In the laboratory, TiSi2 (Cmcm, film, C49) shows a Young's modulus of 142 GPa. In the laboratory, GaN ((0001) face, α, 298 K) shows a Young's modulus of 330 GPa.